Values from experiment

Zn (P63/mmc, hcp) by measurement -> Debye temperature 250 K
C (graphite, low-temperature limit, calorimetric) by measurement -> Debye temperature 391 K
Zn (hexagonal, mean value) by measurement -> Debye temperature 234 K
Ba (Im-3m, bcc, from specific heat between θ/2 and θ, calorimetric) by measurement -> Debye temperature 110 K